| formula | static permittivity, lab-measured |
|---|---|
| K0.38Na0.58Li0.04Nb0.91Ta0.05Sb0.04O3 | 1327 |
| BeCO3 (at 2 MHz, 291 K) | 9.7 |
| Ta2O5 (film, film anodised from nitrogen-containing Ta) | 27 |
| LaAlO3 (at 145 GHz, K11 ≈ K33) | 24.1 |
| Bi0.4Pb0.6Sc0.4Ti0.6O3 (film, rhombohedral perovskite, 1000 nm epitaxial (001) film, 298 K) | 850 |
| UO2 (at 0.3 MHz, 298 K) | 24 |
| ZnSe | 8.53 |
| Ge (diamond structure, 298 K) | 16.2 |
| CaCO3 (R-3c, calcite, at 400 MHz, along c) | 8 |
| NH4HSO4 (at 50 kHz, 273 K) | 165 |
| Ca3ZnNb2O9 (ceramic, microwave) | 35 |
| ZnS (F-43m, sphalerite, at radio frequencies) | 7.9 |
| Zn2Te3O8 (ceramic, monoclinic, microwave) | 16.2 |
| CaCO3 (calcite, mineral, radio to microwave frequency) | 8 |
| Al2O3 (R-3c, corundum, ruby, Cr-doped, along c, 298 K) | 11.28 |
| LiNbO3 (along c, 298 K) | 29 |
| InP (300 K) | 12 |
| CuCl (cubic, at 5 kHz) | 8 |
| MgAl2O4 (ceramic, spinel) | 9.19 |
| SiO2 (amorphous, film, electron-beam-assisted CVD, 250 °C substrate) | 3.58 |
| Al2O3 (ceramic, microwave frequency, approximate) | 9.6 |
| PbMn0.5Nb0.5O3 (perovskite, 100 K) | 230 |
| Y2BaCu0.4Ni0.6O5 (ceramic, at 13.11 GHz) | 11.5 |
| Li2SO4(H2O) (monoclinic, component 22, along b) | 10.3 |
| PbCrO4 (crocoite, mineral, radio to microwave frequency) | 9.6 |
| CaLi0.2333Nb0.4667Sn0.3O3 (ceramic, microwave frequency, oxygen-deficient (O3-delta)) | 23 |
| LiF (temperature doubtful, printed as about 20 K) | 9.27 |
| Pb(Mg0.2333Nb0.4667Ti0.3)O3 (free (constant stress), eps33) | 4500 |
| Li0.485Co0.03Fe2.485O4 (ceramic, spinel, at 15 MHz, sintered at 850 C) | 14.2 |
| Ca2B6O11(H2O)5 (colemanite, component 33, at 1 kHz, along c, 293 K) | 25 |
| Ba0.667Sr0.333TiO3 (approximate, highly temperature-sensitive, 298 K) | 10000 |
| CdS (clamped, at 10 kHz, in the basal plane, 298 K) | 9.02 |